Laboratory data

FeS2 (powder, pyrite, in airborne particles, for Fe, 298 K) was studied experimentally, and its quadrupole splitting equals 0.61 mm/s.

FeC0.076 (Fm-3m, austenite, Fe with one nearest C (ordered-model fit), for Fe) was studied experimentally, and its quadrupole splitting equals 0.67 mm/s.

As measured, FeCl2 (just above magnetic transition temperature, for Fe) is found to have a quadrupole splitting of 1.03 mm/s.

As measured, Bi0.8La0.2FeO3 (ceramic, sextet 2, magnetically ordered, for Fe, 298 K) is found to have a quadrupole splitting of 0.1057 mm/s.